In the laboratory, ZnO (P63mc, film, wurtzite, direct, doped 5 at.% Co, sputtered at 150 C, optical absorption) shows an optical gap of 3.28 eV.